Values from experiment

Ta (polycrystal, annealed sheet, 200 K) by measurement -> Young's modulus 195 GPa
Mg2Si by measurement -> Young's modulus 117 GPa
Cr (300 K) by measurement -> Young's modulus 278.1 GPa
SiC (ceramic, hot-pressed, 2% Al2O3 additive, Norton NC-203, 298 K) by measurement -> Young's modulus 446 GPa
Pt0.899Ir0.101 (1473 K) by measurement -> Young's modulus 150.8 GPa
InSb (I, along [111], 100 K) by measurement -> Young's modulus 76.2 GPa
Al2O3 (ceramic, ceramic of density 3800 kg/m3) by measurement -> Young's modulus 345 GPa
Cu0.787Ni0.213 (polycrystal) by measurement -> Young's modulus 134 GPa
Au (approximate typical value) by measurement -> Young's modulus 80 GPa
Sn (polycrystal, 298 K) by measurement -> Young's modulus 53.94 GPa
Fe by measurement -> Young's modulus 207 GPa
Bi2Se3 (film, polycrystalline, (00l)-textured) by measurement -> Young's modulus 58.6 GPa
NaF (polycrystal, 298 K) by measurement -> Young's modulus 77 GPa
TiC by measurement -> Young's modulus 400 GPa
TiO2 (film, 50 nm thick ALD film, from frequency shift and film density) by measurement -> Young's modulus 91 GPa
TiO2 by measurement -> Young's modulus 276 GPa
LiF (polycrystal, cubic, polycrystal average from single-crystal data, 293 K) by measurement -> Young's modulus 116 GPa
C (monolayer, graphene, suspended, in the basal plane) by measurement -> Young's modulus 1000 GPa
MgO (Fm-3m, rock-salt, approximate, 298 K) by measurement -> Young's modulus 300 GPa
Cu (soft, pure, 298 K) by measurement -> Young's modulus 110 GPa
Si3N4 (ceramic, commercial sintered ceramic) by measurement -> Young's modulus 290 GPa
Mg (P63/mmc, hcp) by measurement -> Young's modulus 44.82 GPa
Re (hcp) by measurement -> Young's modulus 463 GPa
Ti0.50C0.50 (film, layer in graded coating) by measurement -> Young's modulus 290 GPa
Sb by measurement -> Young's modulus 79 GPa
W2C (293 K) by measurement -> Young's modulus 419.72 GPa
Cu (annealed, over 99.90% pure, 293 K) by measurement -> Young's modulus 112.77 GPa
SiC (ceramic, β, pressureless-sintered dense commercial ceramic) by measurement -> Young's modulus 392 GPa
NbC (before irradiation) by measurement -> Young's modulus 481 GPa
AlN (ceramic, hot-pressed) by measurement -> Young's modulus 315 GPa
Si3N4 (ceramic, hot pressed, typical grade, 298 K) by measurement -> Young's modulus 310 GPa
SiC (ceramic, reaction-sintered, density 3.10 g/cm3) by measurement -> Young's modulus 412 GPa